## RbIO3 (perovskite (E2_1), indexed as cubic perovskite type)
Lab-measured results
unit cell: a = 4.53 Å

## CeIn3S6 (orthorhombic)
Lab-measured results
unit cell: a = 3.99 Å, b = 11.81 Å, c = 21.3 Å